formula	superconducting temperature (measured) [K]
IrMo3	6.8
Nb3Ge (Pm-3n, Cr3Si type, within homogeneity range, Ge-deficient)	6.9
Mo6Se7.85S0.15 (polycrystal)	5.75
Nb0.6Pd0.4 (I-43m, A12)	1.7
Ag0.438Hg0.562 (D8_2)	0.64
OsW	4.4
Sr2Si3 (Cc type, tetragonal)	0.55
UBe13 (in 1 kOe magnetic field)	0.854
SrTiO3	0.33
YBa2Cu3O7 (onset, approximate, oxygen-rich with oxygen deficiency below 0.2)	92
In0.8Sb0.2 (amorphous)	5.6
K0.21TiNBr (α)	17.2
ErMo6Se8 (Chevrel)	6
Mo0.35Re0.65 (P42/mnm, D8b)	8.6
Hg (γ, partial transformation by tensile strain at liquid-helium temperature)	3.74
Tl2Ba2Ca2Cu3O10 (film, zero resistance, c-axis oriented polycrystalline film on MgO)	117
Hg (solid, one of two listed values)	4.15
(Mo0.6Ru0.4)68Si32 (amorphous)	2.8
Al3Mg2 (fcc)	0.84
Fe3Lu2Si5	6.1
La3Ni2B2N3	15
Bi2Sr2Ca0.8Y0.2Cu2O8	85
AgLa (Pm-3m, B2 (CsCl type))	0.94
NaFeAs (zero resistivity, filamentary, superconducting fraction below 20%)	8